Measured properties

Measurements on BaS (291 K) yield a formation enthalpy of -111.2 kcal/mol.

Measurements on CaS (oldhamite) yield a formation enthalpy of -115.3 kcal/mol.

By experiment, one obtains for Co3O4 (298 K) a formation enthalpy of -207 kcal/mol.

Measurements on NaF (Fm-3m, NaCl type, 298 K) yield a formation enthalpy of -137.5 kcal/mol.

By experiment, one obtains for CaSiO3 (wollastonite (β), 298 K) a formation enthalpy of -378.6 kcal/mol.

Measurements on Gd2O3 yield a formation enthalpy of -434 kcal/mol.

By experiment, one obtains for Mn2O3 (298 K) a formation enthalpy of -232 kcal/mol.

Measurements on LiCl(H2O)3 (298 K) yield a formation enthalpy of -313.4 kcal/mol.

By experiment, one obtains for CaMoO3 (298 K) a formation enthalpy of -299.4 kcal/mol.

Measurements on PrBi (Fm-3m, NaCl type) yield a formation enthalpy of -47.8 kcal/mol.

Measurements on BN (mean of calorimetric and equilibrium measurements, 298 K) yield a formation enthalpy of -60.1 kcal/mol.

Measurements on MnCO3 (298 K) yield a formation enthalpy of -212 kcal/mol.

Measurements on TiC (298 K) yield a formation enthalpy of -43.8 kcal/mol.

Measurements on FeCr2O4 (chromite, 298 K) yield a formation enthalpy of -341.9 kcal/mol.

Measurements on CrO3 (298 K) yield a formation enthalpy of -140 kcal/mol.

By experiment, one obtains for FeS (troilite, 298 K) a formation enthalpy of -23.9 kcal/mol.

By experiment, one obtains for UO2Cl2 (298 K) a formation enthalpy of -291.37 kcal/mol.

By experiment, one obtains for MgSO4 (298 K) a formation enthalpy of -305 kcal/mol.

Measurements on Fe3O4 (Fd-3m, spinel, 298 K) yield a formation enthalpy of -267 kcal/mol.

By experiment, one obtains for S (monoclinic, relative to rhombic sulfur, 298 K) a formation enthalpy of 0.08 kcal/mol.

Measurements on LiI (relative to gaseous iodine, 298 K) yield a formation enthalpy of -71.2 kcal/mol.

Measurements on BaCO3 (amorphous) yield a formation enthalpy of -285.56 kcal/mol.

Measurements on BaN2 (298 K) yield a formation enthalpy of -41 kcal/mol.

Measurements on GeI4 (298 K) yield a formation enthalpy of -30.5 kcal/mol.